According to lab measurements, Y2Fe14BN0.317 (P42/mnm, 16k2 site, for Fe, 300 K) has an ordered moment of 1.9 μB.
According to lab measurements, Pd2MnSn (for Mn) has an ordered moment of 4.2 μB.
According to lab measurements, PuPd3 (for Pu) has an ordered moment of 0.8 μB.
According to lab measurements, Dy2Ba4Cu7O15 (powder, approximate, saturation value, for Dy, along c) has an ordered moment of 7 μB.
In the laboratory, NiO (for Ni) shows an ordered moment of 1.9 μB.
In the laboratory, NiS2 (Pa-3, pyrite, for Ni) shows an ordered moment of 1.2 μB.
According to lab measurements, CrS (for Cr, along c, 80 K) has an ordered moment of 3.5 μB.
According to lab measurements, Mn3Si (Heusler type, Mn I site, approximate, for Mn) has an ordered moment of 2 μB.
In the laboratory, Nd2Co7Fe7B (f site, for Nd, 293 K) shows an ordered moment of 1.3 μB.
According to lab measurements, Lu2Fe14B (4e site, for Fe, 77 K) has an ordered moment of 1.7 μB.
According to lab measurements, Nd2Fe12Si2BH1.9 (P42/mnm, 4f site, for Nd, 2 K) has an ordered moment of 3.4 μB.
According to lab measurements, CeAs (NaCl type, low temperature, for Ce) has an ordered moment of 0.7 μB.